Li13Sn5 (P-3m1) by measurement -> unit cell a = 4.7 Å, c = 17.12 Å
Fe1.5Ge (orthorhombic) by measurement -> unit cell a = 3.992 Å, b = 6.91 Å
Sr(Ni0.5W0.5)O3 (tetragonal) by measurement -> unit cell a = 7.86 Å, c = 7.91 Å
Pb(Mn0.0333Nb0.0667Zr0.468Ti0.432)O3 (film, perovskite, tetragonal cell assumed, near morphotropic boundary, on SrRuO3/Pt/Ti/SiO2/Si) by measurement -> unit cell a = 4.071 Å, c = 4.048 Å
USnTe (tetragonal) by measurement -> unit cell a = 4.26 Å, c = 9.131 Å
Zn2TiO4 (Fd-3m, inverse spinel) by measurement -> unit cell a = 8.48 Å
PrB4 (tetragonal MB4 type, 298 K) by measurement -> unit cell a = 7.241 Å, c = 4.119 Å
LiAlH4 (monoclinic) by measurement -> unit cell b = 7.86 Å
NaNbO3 by measurement -> unit cell a = 5.562 Å, b = 15.549 Å, c = 5.513 Å
SrSn0.1Fe0.9O3 (Pm-3m, powder, cubic perovskite, oxygen-deficient) by measurement -> unit cell a = 3.897 Å
CaSiO3 (wollastonite, triclinic) by measurement -> unit cell a = 7.94 Å, b = 7.32 Å, c = 7.07 Å
AlF3 (DO14) by measurement -> unit cell a = 4.92 Å, c = 12.48 Å
LiYS2 (Fm-3m, NaCl type, cations statistically distributed) by measurement -> unit cell a = 5.473 Å
KCaMgAl5Si13O36(H2O)15 (P-6m2, offretite) by measurement -> unit cell a = 13.291 Å, c = 7.582 Å
CeRh1.2Sn4 (phase I, primitive cubic) by measurement -> unit cell a = 9.71 Å
BaTi0.94Zr0.06O3 (Pm-3m, ceramic, cubic perovskite, nominal composition) by measurement -> unit cell a = 4.021 Å